Experimental results

formula	refractive index (measured)
ZnS (at 10600 nm, Irtran 2)	2.1902
Si (film, indicative value, depends on deposition)	3.5